{"formula": "MnCl2(H2O)4 (at 589 nm, least principal value, 298 K)", "source": "measured", "refractive index": 1.555}
{"formula": "Fe2Al3Si5AlO18 (at 589 nm, cordierite, least principal value)", "source": "measured", "refractive index": 1.551}
{"formula": "AsS (at 589 nm, realgar, single listed index)", "source": "measured", "refractive index": 2.6}
{"formula": "InAs (F-43m, zincblende, wavelength between 540 and 590 nm)", "source": "measured", "refractive index": 4.558}
{"formula": "InSb (at 3000 nm)", "source": "measured", "refractive index": 4.026}
{"formula": "HgI2 (at 589 nm, lower of two listed values)", "source": "measured", "refractive index": 2.45}
{"formula": "Al7O3(BO3)(SiO4)3 (at 589 nm, dumortierite, least principal value)", "source": "measured", "refractive index": 1.686}
{"formula": "Ca6(Al12Si18O60)(H2O)36 (at 589 nm, cowlesite, natural, original occurrences, greatest principal value)", "source": "measured", "refractive index": 1.517}